composition, source, refractive index
"CuIO3(OH) (Pnma, at 589 nm, salesite, middle principal value)", experimental, 2.07
"La(Ag(CN)2)3(H2O)3 (at 589 nm, greatest principal value)", experimental, 1.699
"Fe4(AsO4)2O3 (P-1, at 589 nm, angelellite, natural mineral with some Sb, greatest principal value)", experimental, 2.4
"CaP2O6 (at 589 nm, biaxial form, greatest principal value)", experimental, 1.595